Measured properties

Experiment gives Ni0.76Al0.24 (Pm-3m, L1_2, smoothed values, 800 K) a thermal conductivity of 31.82 W/(m K).